- CoCrFeNi (Fm-3m, polycrystal, fcc, approximate value, as-built by plasma arc additive manufacturing): Vickers hardness (lab-measured) 139 kgf/mm²
- Al2O3 (R-3c, sapphire): Vickers hardness (lab-measured) 2300 kgf/mm²
- Nb (Im-3m, bcc, annealed): Vickers hardness (lab-measured) 80 kgf/mm²
- Cu0.706Zn0.294 (polycrystal, annealed commercial brass): Vickers hardness (lab-measured) 65 kgf/mm²
- Ti2ZrHf0.5VNb0.5 (polycrystal, bcc, as-cast, dendritic segregation, 298 K): Vickers hardness (lab-measured) 310 kgf/mm²
- RbBr (load-corrected true hardness): Vickers hardness (lab-measured) 7.6 kgf/mm²
- Au0.899Pt0.101 (annealed above 1000 C and quenched): Vickers hardness (lab-measured) 42 kgf/mm²
- Ca3ZrSi2O9 (P21/c, baghdadite, natural, about 11% Ti on Zr site; 50 g load, average): Vickers hardness (lab-measured) 750 kgf/mm²
- Mg17Al12 (second-phase crystals in Mg alloy, 573 K): Vickers hardness (lab-measured) 84 kgf/mm²
- Co2Al9: Vickers hardness (lab-measured) 660 kgf/mm²
- KB5O8(H2O)4 (25 g load, along c): Vickers hardness (lab-measured) 68.1 kgf/mm²
- Cr3C2 (orthorhombic): Vickers hardness (lab-measured) 1350 kgf/mm²
- ZrB2 (microhardness): Vickers hardness (lab-measured) 2200 kgf/mm²
- Zr2Rh (as-cast, 33 at% Rh): Vickers hardness (lab-measured) 542 kgf/mm²
- Al2O3 (HV0.2, 0.2 kgf load): Vickers hardness (lab-measured) 2300 kgf/mm²
- Ni0.801W0.199 (film, nanocrystalline, as electrodeposited): Vickers hardness (lab-measured) 650 kgf/mm²
- Co32Cr32Ni32Al4 (fcc): Vickers hardness (lab-measured) 175.8 kgf/mm²
- TiN (bulk material): Vickers hardness (lab-measured) 2000 kgf/mm²
- Zn (polycrystal, as cast): Vickers hardness (lab-measured) 28 kgf/mm²
- Mg17Al12 (second-phase crystals in Mg alloy, 523 K): Vickers hardness (lab-measured) 125 kgf/mm²
- Mo (10 g load, mechanically polished): Vickers hardness (lab-measured) 306 kgf/mm²
- TiC: Vickers hardness (lab-measured) 2600 kgf/mm²
- Mg (polycrystal, annealed): Vickers hardness (lab-measured) 40 kgf/mm²
- USn3: Vickers hardness (lab-measured) 124 kgf/mm²
- Pd (Fm-3m, fcc (A1), annealed): Vickers hardness (lab-measured) 40 kgf/mm²
- BN (cubic, HV 1 (1 kgf load)): Vickers hardness (lab-measured) 4000 kgf/mm²
- Al2O3 (corundum, approximate, rounded value): Vickers hardness (lab-measured) 2400 kgf/mm²
- W (polycrystal, 300 g load, electron beam melted): Vickers hardness (lab-measured) 374 kgf/mm²
- ZrO2 (ceramic, 98.58% dense, sintered): Vickers hardness (lab-measured) 1398 kgf/mm²
- TiO (673 K): Vickers hardness (lab-measured) 1300 kgf/mm²
- CoCrFeNiAl0.3 (polycrystal, fcc, as-cast base metal before friction stir welding): Vickers hardness (lab-measured) 180 kgf/mm²
- Fe2B (film, boride layer grown on 1040 steel at 1220 K, 100 g load): Vickers hardness (lab-measured) 964.4 kgf/mm²